- W (enthalpy of formation of the gas at 298 K, 298 K): cohesive energy (experimental) 849.4 kJ/mol
- Mg (standard sublimation enthalpy): cohesive energy (experimental) 146 kJ/mol
- CuSO4 (standard enthalpy of atomisation at 298 K, 298 K): cohesive energy (experimental) 2385.2 kJ/mol
- C (graphite, atomisation enthalpy at 298 K, 298 K): cohesive energy (experimental) 715 kJ/mol
- Ti (P63/mmc, hcp, sublimation enthalpy, 298 K): cohesive energy (experimental) 469.4 kJ/mol
- S (atomisation enthalpy at 298.15 K, 298 K): cohesive energy (experimental) 278.8 kJ/mol
- Ga (bulk heat of sublimation): cohesive energy (experimental) 271.96 kJ/mol
- Bi (standard atomization enthalpy): cohesive energy (experimental) 208 kJ/mol